Measured properties

compound	thermal conductivity (measured) [W/(cm K)]
Na0.804WO3 (third run, along [100], 656 K)	0.212
Ga0.5In0.5As	0.05
MgAl2O4 (Fd-3m, spinel, natural ruby spinel R-4z, Cr, Fe, V and Zn impurities, 305.35 K)	0.233
CuInSe2 (I-42d, chalcopyrite)	0.086
C (Fd-3m, diamond, Type I, gem quality, 5% error, 210 K)	7.2
Pt (99.9% purity, 293 K)	0.69
ThO2 (973 K)	0.03
Ni (purity at least 99.9%, 3 K)	1.91
Ca0.19Ba0.81TiO3 (sample density 5.28 g/cm3, 421.7 K)	0.03
U0.5Zr0.5O2 (ceramic, sintered, 636.2 K)	0.0232
SiC (293 K)	0.59
ZrC (ceramic, hot-pressed, 6.18 g/cm3, 11.0 wt% C, 1368.2 K)	0.358
Ga (4.2 K)	24
Ta (at least 99.9% pure, 3000 K)	0.665
Bi (along c, 273.2 K)	0.0554
AlAs (lattice part, 300 K)	0.9